Laboratory data

Q: What melting point has been measured for K2WO4?
A: 928 °C.

Task: give the experimental result for Cs2MgF4.
Answer: melting point 740 °C

Task: give the experimental result for HgIn2Se4 (incongruent (peritectic)).
Answer: melting point 830 °C

Task: give the experimental result for IOSO2F.
Answer: melting point 52 °C

Task: give the experimental result for FePO4.
Answer: melting point 1240 °C

Q: What melting point has been measured for K2MoO4?
A: 919 °C.

Task: give the experimental result for ZnSe (congruent).
Answer: melting point 1520 °C

Task: give the experimental result for MoOCl4.
Answer: melting point 104 °C